Ti5Si3 (P63/mcm, hexagonal) was studied experimentally, and its density equals 4.4 g/cm³.
As measured, K2SnBr6 is found to have a density of 3.8 g/cm³.
As measured, KHF2 is found to have a density of 2.4 g/cm³.
As measured, Nd3Fe24.5Cr4.5H5.0 (C2/m, powder) is found to have a density of 7.6 g/cm³.
Co0.6Cd0.4Fe2O4 (Fd-3m, ceramic, cubic spinel, 298 K) was studied experimentally, and its density equals 5.7 g/cm³.
BeSO4 (α, tetragonal) was studied experimentally, and its density equals 2.4 g/cm³.
CuAl6(PO4)4(OH)8(H2O)4 (turquoise, triclinic) was studied experimentally, and its density equals 2.9 g/cm³.
U3O8 (orthorhombic, approximate) was studied experimentally, and its density equals 8.4 g/cm³.
PuO (cubic, theoretical density) was studied experimentally, and its density equals 14 g/cm³.
As measured, Pr0.33NbO3 (perovskite, from unit-cell volume) is found to have a density of 5.2 g/cm³.
As measured, Sb (R-3m, rhombohedral) is found to have a density of 6.7 g/cm³.
SrCO3 (Pnma, strontianite, specific gravity, pure) was studied experimentally, and its density equals 3.8 g/cm³.
As measured, YB2 (P6/mmm, AlB2 type, calculated from lattice constants) is found to have a density of 5.1 g/cm³.
As measured, Sm2Fe17N3 is found to have a density of 7.7 g/cm³.
TmOF was studied experimentally, and its density equals 8.9 g/cm³.
Ce (298 K) was studied experimentally, and its density equals 6.7 g/cm³.
As measured, BN (hexagonal h-BN) is found to have a density of 2.3 g/cm³.
KCl (293 K) was studied experimentally, and its density equals 2 g/cm³.
BeAlSiO4(OH) (euclase, natural mineral, specific gravity) was studied experimentally, and its density equals 3.1 g/cm³.
As measured, CaCO3 (R-3c, calcite, theoretical density of pure calcite) is found to have a density of 2.7 g/cm³.
As measured, Ga2O3 (corundum, calculated from unit cell) is found to have a density of 6.4 g/cm³.
Mn2Sb was studied experimentally, and its density equals 7 g/cm³.
LaBr3 (Ce-doped scintillator) was studied experimentally, and its density equals 5.1 g/cm³.
MnOOH (manganite (γ)) was studied experimentally, and its density equals 4.3 g/cm³.